Experiment gives Be (800 K) a thermal conductivity of 106 W/(m K).
Experiment gives PbTe (Fm-3m, rock salt, lattice part, 298 K) a thermal conductivity of 2 W/(m K).
Experiments find that KGd(WO4)2 (C2/c, undoped, along p (optical indicatrix axis)) has a thermal conductivity of 2.5 W/(m K).
Experiments find that Hf (from smoothed fit to data, 1200 K) has a thermal conductivity of 20.96 W/(m K).
Experiments find that SiO2 (amorphous, fused quartz, 673 K) has a thermal conductivity of 1.591 W/(m K).
Experiments find that Al2O3 (ceramic, 99.5% pure substrate, density 3.85 g/cm3, 298 K) has a thermal conductivity of 36.7 W/(m K).
Experiments find that Cu has a thermal conductivity of 399.8 W/(m K).
Experiment gives KGd(WO4)2 (monoclinic, along [100], 300 K) a thermal conductivity of 2.6 W/(m K).
Experiment gives TiO2 (typical value, 373.2 K) a thermal conductivity of 7.4 W/(m K).
Experiment gives Pt (298 K) a thermal conductivity of 73.03 W/(m K).
Experiments find that SiO2 (quartz, mean of a and c axis directions) has a thermal conductivity of 8 W/(m K).
Experiments find that ZrO2 (ceramic, tetragonal, 373 K) has a thermal conductivity of 1.7 W/(m K).
Experiments find that SrO (200 K) has a thermal conductivity of 15 W/(m K).
Experiment gives KCl (460 K) a thermal conductivity of 3.85 W/(m K).
Experiments find that C (polycrystal, graphite, compression-annealed pyrolytic graphite, approximate value, in the basal plane, 1300 K) has a thermal conductivity of 350 W/(m K).
Experiment gives Ti2AlC0.5N0.5 (298 K) a thermal conductivity of 29.3 W/(m K).
Experiments find that Pd (highest-purity specimen, 100 K) has a thermal conductivity of 80 W/(m K).
Experiment gives Gd3Ga5O12 (91 K) a thermal conductivity of 33 W/(m K).
Experiments find that Al2SiO5 (kyanite, mean over directions, natural, 298 K) has a thermal conductivity of 14.1 W/(m K).
Experiments find that BN (hexagonal, pyrolytic BN, along a, 255 to 673 K) has a thermal conductivity of 62.8 W/(m K).
Experiments find that Ga (298 K) has a thermal conductivity of 30 W/(m K).
Experiment gives Al2O3 (ceramic, sample density 3.8 g/cm3, approximate, 2073 K) a thermal conductivity of 7.4 W/(m K).
Experiment gives Mo (1273 K) a thermal conductivity of 104 W/(m K).
Experiments find that Ni (99.94% pure, 473 K) has a thermal conductivity of 75.3 W/(m K).